Researchers measured LiNbO3 (d15) and found that its second-harmonic coefficient is -5.3 pm/V. When BaB2O4 (at 1064 nm, d22) is measured, the second-harmonic coefficient is 2.2 pm/V. Researchers measured LiTaO3 (at 1064 nm, trigonal, d33, congruent) and found that its second-harmonic coefficient is 14 pm/V.